According to lab measurements, Co2CuS4 (Fd-3m, carrollite) has a density of 4.8 g/cm³.

According to lab measurements, BN (hexagonal (h-BN)) has a density of 2.2 g/cm³.

According to lab measurements, CeTmS3 (CeTmS3 type, directly measured density) has a density of 5.69 g/cm³.

In the laboratory, NaGaSnS4 (cubic) shows a density of 3.069 g/cm³.